## CsCd4Ga5Te12 (hexagonal, calculated from X-ray cell)
Measured results
density: 5.6 g/cm³

## OsO2 (P42/mnm, rutile)
Measured results
density: 11 g/cm³

## Cu2ZnGeSe4 (I-42m, stannite, 300 K)
Measured results
density: 5.5 g/cm³

## Ag2CrO4 (298 K)
Measured results
density: 5.6 g/cm³

## MgCO3 (R-3c, magnesite, specific gravity of mineral)
Measured results
density: 3 g/cm³

## Y3Al5O12 (Ia-3d, garnet, undoped, colorless)
Measured results
density: 4.6 g/cm³

## CaAl2Si4O12(H2O)6 (R-3m, chabazite, natural mineral sample)
Measured results
density: 2 g/cm³

## B4C (ceramic, commercial tile, bulk density)
Measured results
density: 2.5 g/cm³

## C (Fd-3m, polycrystal, diamond, CVD, 298 K)
Measured results
density: 3.5 g/cm³

## Tl2LiYCl6 (1% Ce-doped)
Measured results
density: 4.6 g/cm³

## Ag8SiTe6 (theoretical density from X-ray cell)
Measured results
density: 7.2 g/cm³

## MgSiO3 (clinoenstatite, 298 K)
Measured results
density: 3.2 g/cm³

## NaBH4 (cubic)
Measured results
density: 1.1 g/cm³

## ThO2
Measured results
density: 10 g/cm³

## Os (hexagonal, 0 K)
Measured results
density: 23 g/cm³

## CsCdSmSe3 (orthorhombic, calculated from X-ray cell, 153 K)
Measured results
density: 5.5 g/cm³